Reported measurements

- Cs3Sb (cubic): electron affinity (experimental) 0.4 eV
- MgO (ionisation energy minus literature band gap, 373 K): electron affinity (experimental) 1.17 eV